Values from experiment

Measurements on KAlSi2O6 (leucite, 298.15 K) yield a formation enthalpy of -3038.7 kJ/mol.
By experiment, one obtains for RbHSO4 (298 K) a formation enthalpy of -1159 kJ/mol.
Measurements on EuSe yield a formation enthalpy of -392.5 kJ/mol.
By experiment, one obtains for MoO2 (monoclinic, 298 K) a formation enthalpy of -590 kJ/mol.
Measurements on ScCl3 yield a formation enthalpy of -925.7 kJ/mol.
Measurements on Fe2O3 (α, 298 K) yield a formation enthalpy of -821.3 kJ/mol.
Measurements on Co3S4 (298 K) yield a formation enthalpy of -359.2 kJ/mol.
Measurements on MgCO3 (R-3c, magnesite, 298 K) yield a formation enthalpy of -1105 kJ/mol.
By experiment, one obtains for AgCl (298 K) a formation enthalpy of -127.12 kJ/mol.
By experiment, one obtains for SrBr2(H2O)1 (298 K) a formation enthalpy of -1031.4 kJ/mol.
Measurements on HgO (yellow, orthorhombic, 298 K) yield a formation enthalpy of -90.83 kJ/mol.
Measurements on HgO (red, 298 K) yield a formation enthalpy of -90.83 kJ/mol.
Measurements on NpO2(OH)2 (298.15 K) yield a formation enthalpy of -1377 kJ/mol.
By experiment, one obtains for Al0.1Fe0.9 (α, 298 K) a formation enthalpy of -5.77 kJ/mol.
By experiment, one obtains for GaF3 (298 K) a formation enthalpy of -1163 kJ/mol.
Measurements on MgSO4 (298 K) yield a formation enthalpy of -1310 kJ/mol.
By experiment, one obtains for NaH (Fm-3m, rock salt) a formation enthalpy of -56.31 kJ/mol.
By experiment, one obtains for SnSO4 a formation enthalpy of -887 kJ/mol.
Measurements on Fe0.95O (298 K) yield a formation enthalpy of -265.7 kJ/mol.
By experiment, one obtains for CsHSO4 (298 K) a formation enthalpy of -1158.1 kJ/mol.
By experiment, one obtains for Ba2TiO4 (monoclinic, 298 K) a formation enthalpy of -2233.4 kJ/mol.
By experiment, one obtains for CuSe2 (298 K) a formation enthalpy of -41.2 kJ/mol.
Measurements on MnB (298 K) yield a formation enthalpy of -75.31 kJ/mol.
By experiment, one obtains for P4O10 (298 K) a formation enthalpy of -3010 kJ/mol.